Task: give the experimental result for Co (from single-crystal elastic constants).
Answer: bulk modulus 190.1 GPa

Q: What bulk modulus has been measured for La (300 K)?
A: 27.9 GPa.

Task: give the experimental result for C6N9H3(HCl) (P63/m, graphitic layered (ILB0), third-order Birch-Murnaghan fit to 21 GPa, no pressure medium, 298 K).
Answer: bulk modulus 32.8 GPa

Task: give the experimental result for NaI (Fm-3m, NaCl type, mean cation polyhedral modulus, equals crystal's by symmetry).
Answer: bulk modulus 16.1 GPa

Task: give the experimental result for SrCl2 (Fm-3m, fluorite, isothermal, from single-crystal constants, 300 K).
Answer: bulk modulus 32.83 GPa

Q: What bulk modulus has been measured for Ru (P63/mmc, hcp)?
A: 292 GPa.

Q: What bulk modulus has been measured for Rh (fcc)?
A: 275 GPa.

Q: What bulk modulus has been measured for Mg (P63/mmc, hcp)?
A: 35.4 GPa.